## MgInCu4 (F-43m)
Experimental results
unit cell: a = 7.059 Å

## FeTi (bcc)
Experimental results
unit cell: a = 2.976 Å